Measured properties

## Ni0.7Fe2.3O4 (from saturation magnetisation at 10 K, 10 K)
Measured results
saturation moment per atom: 0.396 μB

## FeCo (Pm-3m, CuZn type, ordered state, 0 K)
Measured results
saturation moment per atom: 2.35 μB

## MnAs
Measured results
saturation moment per atom: 1.7 μB

## Na2NiAlF7 (spontaneous moment, extrapolated to 0 K)
Measured results
saturation moment per atom: 0.00755 μB

## Ni (approximate value)
Measured results
saturation moment per atom: 0.6 μB

## Mg1.0133Fe1.98V0.0067O4 (Fd-3m, ceramic, spinel, slowly cooled at 10 C/h, 0 K)
Measured results
saturation moment per atom: 0.126 μB

## Gd2Co14B (4.2 K)
Measured results
saturation moment per atom: 0.406 μB

## Nd1.11Fe4B4 (magnetisation in 7 T, along [110], 4.2 K)
Measured results
saturation moment per atom: 0.268 μB